Reported measurements

- Cu (from slope of C/T against T^2, calorimetric): Debye temperature (experimental) 343 K
- CaTiO3 (perovskite, from room-temperature mean sound velocity, elastic): Debye temperature (experimental) 750 K
- Pb: Debye temperature (experimental) 84.5 K
- PbS (cubic): Debye temperature (experimental) 227 K
- Cd (limit T to 0 K, calorimetric): Debye temperature (experimental) 210 K
- Li (from specific heat between 1/3 and 2/3 of theta, calorimetric): Debye temperature (experimental) 430 K
- ZnS (hexagonal, calorimetric): Debye temperature (experimental) 336 K
- Pd2Si (Bloch-Grüneisen fit, current along given direction, along a, resistivity): Debye temperature (experimental) 168 K
- Ta (fit at T near theta/2, calorimetric): Debye temperature (experimental) 230 K
- SiO2 (α-quartz, low-temperature limit): Debye temperature (experimental) 558 K
- Pd2Si (film, resistivity): Debye temperature (experimental) 120 K
- KBr (Fm-3m, NaCl type, elastic): Debye temperature (experimental) 170 K
- Na (from heat capacity near T = half theta, calorimetric): Debye temperature (experimental) 150 K
- Cr (from data between one third of the Debye temperature and the Debye temperature, resistivity): Debye temperature (experimental) 485 K
- Te (from heat capacity near T = half theta, calorimetric): Debye temperature (experimental) 130 K
- PrFe4As12 (Im-3, filled skutterudite, calorimetric): Debye temperature (experimental) 356 K
- Ti0.85Mo0.15 (β (bcc)): Debye temperature (experimental) 295 K
- Hg (solid): Debye temperature (experimental) 88 K
- Tb (α', value at 0 K, elastic): Debye temperature (experimental) 177 K
- CaWO4 (tetragonal, Hill average of single-crystal elastic constants, elastic, 293 K): Debye temperature (experimental) 349.5 K
- Fe0.9716V0.0284 (minor C, Si, Mn, 0.27% Ni impurities, elastic, 298 K): Debye temperature (experimental) 463 K
- Sn (moderate-temperature value): Debye temperature (experimental) 170 K
- K (resistivity): Debye temperature (experimental) 114 K
- Nd: Debye temperature (experimental) 159 K